Reported measurements

Researchers measured Ta5Si3 (Nowotny phase, along a, 293 to 1273 K) and found that its linear thermal expansion coefficient is 6.3 10⁻⁶/K.
Researchers measured Al2O3 (ceramic, 96% alumina ceramic, 293 to 1273 K) and found that its linear thermal expansion coefficient is 8.2 10⁻⁶/K.
When Al2O3 (sapphire, in the basal plane) is measured, the linear thermal expansion coefficient is 7 10⁻⁶/K.
When SiC (ceramic, commercial grade SC-201, 313 to 1073 K) is measured, the linear thermal expansion coefficient is 4.2 10⁻⁶/K.